USi2 (P6/mmm, β, AlB2 type, along a, 293 to 478 K) was studied experimentally, and its linear thermal expansion coefficient equals 57 10⁻⁶/K.

Cr (800 K) was studied experimentally, and its linear thermal expansion coefficient equals 10.8 10⁻⁶/K.

As measured, ZrO2 (tetragonal) is found to have a linear thermal expansion coefficient of 12 10⁻⁶/K.

NaAlSi3O8 (albite) was studied experimentally, and its linear thermal expansion coefficient equals 4.6 10⁻⁶/K.

As measured, C (diamond, 298 K) is found to have a linear thermal expansion coefficient of 1.05 10⁻⁶/K.

GaSb (F-43m, zincblende, 293 K) was studied experimentally, and its linear thermal expansion coefficient equals 6.3 10⁻⁶/K.

As measured, Ga (orthorhombic) is found to have a linear thermal expansion coefficient of 18.2 10⁻⁶/K.

Fe (Fm-3m, fcc (γ), 1184 to 1665 K) was studied experimentally, and its linear thermal expansion coefficient equals 22 10⁻⁶/K.